Values from experiment

Task: give the experimental result for Si (electron-irradiated, introduced at low temperature, for vacancy).
Answer: defect level above the valence band 0.11 eV

Q: What defect level above the valence band has been measured for Si (donor, hole trap, for divacancy)?
A: 0.21 eV.

Q: What defect level above the valence band has been measured for Si (p-type, electron-irradiated, for carbon interstitial)?
A: 0.28 eV.

Q: What defect level above the valence band has been measured for Si (donor (0/+), interstitial, for Ti)?
A: 0.89 eV.